Values from experiment

composition, source, density [g/cm³]
"NH4I (Fm-3m, β, NaCl type, 293 K)", lab-measured, 2.513